The valence and conduction bands of Ca2SnS4 are separated by 2.32 eV.

The conduction band of CdSc2S4 lies around 2.3 eV above its valence band.